Reported measurements

## V (288 to 293 K)
Lab-measured results
density: 6.07 g/cm³

## Co0.644Pd0.356 (composition converted from weight percent, 293 K)
Lab-measured results
density: 10 g/cm³

## CaCO3 (Pnma, aragonite, specific gravity of mineral)
Lab-measured results
density: 2.93 g/cm³

## SiO2 (α-tridymite)
Lab-measured results
density: 2.25 g/cm³

## Zn (specific gravity 60/60 F, 289 K)
Lab-measured results
density: 7.14 g/cm³

## WV2O7 (C2, monoclinic, directly measured, not X-ray)
Lab-measured results
density: 5.41 g/cm³

## BaF2 (cubic, 298 K)
Lab-measured results
density: 4.886 g/cm³

## NbN (Fm-3m, NaCl type, theoretical, from lattice constants, 298 K)
Lab-measured results
density: 8.371 g/cm³

## As2S3 (300 K)
Lab-measured results
density: 3.43 g/cm³

## AgBr (293 K)
Lab-measured results
density: 6.47 g/cm³

## TlIO3 (R3m, trigonal)
Lab-measured results
density: 6.8 g/cm³

## Ge (diamond cubic, 293 K)
Lab-measured results
density: 5.323 g/cm³

## NaAl2(AlSi3O10)(OH)2 (C2/c, paragonite, 2M1 mica, 298 K)
Lab-measured results
density: 2.893 g/cm³

## Cu4Na2S3 (C2/m, Ag4K2S3 type, directly measured density)
Lab-measured results
density: 4.45 g/cm³

## Sb (silvery form)
Lab-measured results
density: 6.7 g/cm³

## Fe2(SO4)3(H2O)9 (paracoquimbite)
Lab-measured results
density: 2.11 g/cm³

## ZnS (F-43m, zincblende)
Lab-measured results
density: 4.075 g/cm³

## C2N2(CH2) (defect-wurtzite)
Lab-measured results
density: 3.16 g/cm³

## Y70Al30 (amorphous)
Lab-measured results
density: 4.1 g/cm³

## ZnCO3 (R-3c, smithsonite)
Lab-measured results
density: 4.45 g/cm³

## V3B4 (orthorhombic, theoretical (X-ray) density)
Lab-measured results
density: 5.43 g/cm³

## CaAl2O4 (orthorhombic)
Lab-measured results
density: 2.98 g/cm³

## Na2B5O7(OH)3(H2O)2 (P-1, ezcurrite, measured specific gravity)
Lab-measured results
density: 2.05 g/cm³

## Co(NH3)6Cl3 (monoclinic, 293 K)
Lab-measured results
density: 1.7016 g/cm³

## SnS (Pnma, herzenbergite, measured specific gravity)
Lab-measured results
density: 5.16 g/cm³

## Al2O3 (R-3c, corundum, specific gravity of mineral)
Lab-measured results
density: 4.02 g/cm³

## Nb3Ge0.9Te6 (orthorhombic, X-ray density, Ge content approximate (x about 0.9))
Lab-measured results
density: 7.204 g/cm³

## Se (hexagonal, given as specific gravity)
Lab-measured results
density: 4.79 g/cm³

## Ag2HgI4
Lab-measured results
density: 6.02 g/cm³

## BaSiO3 (orthorhombic)
Lab-measured results
density: 4.4 g/cm³

## KAlSiO4 (kalsilite, hexagonal, 293 K)
Lab-measured results
density: 2.59 g/cm³

## GaAs (1511 K)
Lab-measured results
density: 5.2 g/cm³